Laboratory data

| formula | linear thermal expansion coefficient [10⁻⁶/K], experimental |
|---|---|
| Te (crystalline, 293 K) | 16.7 |
| ScBO3 (R-3c, calcite type, along c, 298 K) | 9.72 |
| PbSe (200 K) | 18.9 |
| Al (293 to 573 K) | 25.7 |
| Ba8Pt2.7Ge41.8 (clathrate type I, 150 to 300 K) | 11.49 |
| MgAl2O4 (spinel, 323 to 673 K) | 5.9 |
| Ga2O3 (β, mean, below room temperature, along [010]) | 4.2 |
| SiC (ceramic, porosity below 2%, 293 to 773 K) | 4.1 |